formula	melting point (experimental) [°C]
HBO2 (monoclinic)	201